formula, source, static permittivity
"Al2O3 (ceramic, α (corundum), at 1 MHz, 298 K)", experimental, 9.8
"Be3Al2Si6O18 (P6/mcc, beryl, along c)", experimental, 5.51
"BaTiO3 (typical nominal value, nonlinear dielectric)", experimental, 1200
Li2GeO3 (SAW substrate), experimental, 9.5
LiF (low temperature), experimental, 8.5
"Sr0.1Ca0.9TiO3 (ceramic, at microwave frequency)", experimental, 170
"PbMg0.2367Nb0.4733Ti0.29O3 ([001] poled, free (constant stress), along poling, along [001])", experimental, 5400
"NaCN (at 100 kHz, 293 K)", experimental, 7.55
Bi4Ge3O12, experimental, 16
"Si2ON2 (amorphous, film)", experimental, 7
"Ta2O5 (at 1 kHz, 293 K)", experimental, 28
PbZr0.55Ti0.45O3 (ceramic), experimental, 600
"CaNiSi2O6 (ceramic, at 1 MHz, 94.8% dense, not porosity corrected)", experimental, 9.05
CeO2 (film), experimental, 16
"Al2O3 (R-3c, corundum)", experimental, 9.9
"K2Ni(SO4)2(H2O)6 (third principal value, monoclinic crystal)", experimental, 5.52
"Bi6Zn2Ta4O21 (ceramic, H-BZT, high-temperature β, monoclinic zirconolite type, at 6.3 GHz)", experimental, 63.6
"BaMg0.5W0.5O3 (perovskite, at microwave frequency)", experimental, 20
"KNbO3 (orthorhombic, clamped, along b, 298 K)", experimental, 780
"Ba(Y0.5Nb0.5)O3 (ceramic, cubic, microwave frequency)", experimental, 37
"Pb(Zn0.3333Nb0.6667)O3 (rhombohedral, constant stress, poled along the measured direction, along [111])", experimental, 900
MgF2 (hundreds of MHz to tens of GHz), experimental, 5.1
"Ba0.67Sr0.33TiO3 (ceramic, at 1 kHz, under 0.6 V/um bias, approximate, 298 K)", experimental, 8800
"Mg4Nb2O9 (ceramic, ordered corundum-type, at microwave frequencies)", experimental, 12.9
"Al2O3 (ceramic, 96% purity)", experimental, 9.5
"SiO2 (amorphous, fused quartz, at 100 MHz, 293 K)", experimental, 3.75
"CdCr2S4 (Fd-3m, spinel, 300 K)", experimental, 9.79
"LiGaO2 (mm2, constant stress, along c)", experimental, 9.2
"Xe (solid, 20 K)", experimental, 2.19
PbTe (300 K), experimental, 360
CsF (290 K), experimental, 8.08
"Bi2ZnB2O7 (Pba2, orthorhombic, component eps22, constant stress, 298 K)", experimental, 18.5